Laboratory data

Experiment gives HoBa2Cu3O6.77 (for Ho, along a) an ordered moment of 1.7 μB.
Experiments find that RbMnF4 (powder, for Mn, 1.5 K) has an ordered moment of 2.97 μB.
Experiments find that MnGeO3 (R-3, ilmenite, for Mn, along c, 4.2 K) has an ordered moment of 4.6 μB.
Experiment gives Mn2Sb (P4/nmm, Cu2Sb type, Mn1 site, antiparallel to Mn2, for Mn) an ordered moment of 2.1 μB.
Experiments find that FeRh (Pm-3m, CsCl type, ferromagnetic phase, for Rh) has an ordered moment of 0.9 μB.
Experiments find that UNiAl (for U) has an ordered moment of 0.8 μB.
Experiment gives LiFePO4 (Pnma, olivine, for Fe) an ordered moment of 3.8 μB.
Experiments find that PrBa2Cu2NbO8 (powder, for Pr, along c) has an ordered moment of 1.2 μB.
Experiments find that Nd2CuO4 (tetragonal, well below Neel temperature, for Cu) has an ordered moment of 0.46 μB.
Experiment gives UPd2Ga3 (P63/mmc, BaB2Pt3 type, for U) an ordered moment of 0.5 μB.
Experiments find that SrCrO3 (P4/mmm, tetragonal perovskite, minority tetragonal phase, for Cr) has an ordered moment of 0.8 μB.
Experiments find that MnPd2 (Pnma, powder, orthorhombic, sample with 32 at% Mn, for Mn) has an ordered moment of 4 μB.
Experiment gives NH4MnCl3 (cubic, orthorhombically distorted below TN, for Mn, 4.2 K) an ordered moment of 5 μB.
Experiments find that Fe2As (P4/nmm, Fe II site, for Fe, 290 K) has an ordered moment of 2.05 μB.
Experiment gives Mn4N (corner Mn site, for Mn) an ordered moment of 3.9 μB.
Experiments find that Eu (Im-3m, bcc, for Eu) has an ordered moment of 5.9 μB.